Table 5. Forbidden gap of some solids
Material	Eg (eV)
LaRh5	0
AgLa3GeS7	2.5
La3Rh4Pb13	0
CuLaPbS3	1.5
LaPt3P	0
LaI2	0